Experimental results

EuO (n_eff from susceptibility at 300 K, for Eu, 300 K) | experimental | effective paramagnetic moment 7.94 μB
CrBr2(H2O)6 (for Cr, 295 K) | experimental | effective paramagnetic moment 4.98 μB
Cs2MoOCl5 (for Mo) | experimental | effective paramagnetic moment 1.72 μB
Na3FeF6 (for Fe) | experimental | effective paramagnetic moment 5.85 μB
Gd1.2Mo6Se8 (R-3, polycrystal, Chevrel, for Gd) | experimental | effective paramagnetic moment 7.9 μB
Fe2(SO4)3 (for Fe) | experimental | effective paramagnetic moment 5.9 μB
CsFeF4 (for Fe, 298 K) | experimental | effective paramagnetic moment 4.79 μB
EuFe4Sb12 (Im-3, filled skutterudite, for Eu) | experimental | effective paramagnetic moment 7.28 μB
Ce (P63/mmc, polycrystal, β (dhcp), fields above 10 kOe, for Ce) | experimental | effective paramagnetic moment 2.61 μB
PuCoGa5 (modified Curie-Weiss fit at elevated temperatures, for Pu) | experimental | effective paramagnetic moment 0.7 μB
GdCo4B (free-ion rare-earth contribution subtracted, for Co) | experimental | effective paramagnetic moment 2.31 μB
Ru(NH3)6(NO3)3(H2O)3 (for Ru, 87 K) | experimental | effective paramagnetic moment 1.9 μB